NaMgF3 (perovskite (orthorhombic), 298 K) was studied experimentally, and its elastic constant C44 equals 46.7 GPa. Be3Al2Si6O18 (P6/mcc, beryl, sample II, 298 K) was studied experimentally, and its elastic constant C44 equals 70.2 GPa. ZnS (cubic, 298 K) was studied experimentally, and its elastic constant C44 equals 44.3 GPa. As measured, Mg2SiO4 (forsterite (olivine)) is found to have an elastic constant C44 of 67.2 GPa. Ti0.706V0.294 (β) was studied experimentally, and its elastic constant C44 equals 39.66 GPa. Ag3AsS3 (proustite, 298 K) was studied experimentally, and its elastic constant C44 equals 9.97 GPa. As measured, BaTiO3 (tetragonal, constant electric field, 298 K) is found to have an elastic constant C44 of 54.4 GPa. As measured, C (diamond, adiabatic, 298 K) is found to have an elastic constant C44 of 576 GPa. Ti0.21V0.79 (Im-3m, bcc, 300 K) was studied experimentally, and its elastic constant C44 equals 41.2 GPa. Th (140 K) was studied experimentally, and its elastic constant C44 equals 50.5 GPa. As measured, SnTe (Fm-3m, NaCl structure, 298 K) is found to have an elastic constant C44 of 9.69 GPa. As measured, RbI (cubic, 260 K) is found to have an elastic constant C44 of 2.79 GPa. BaMnF4 (orthorhombic, constant electric field) was studied experimentally, and its elastic constant C44 equals 19.85 GPa.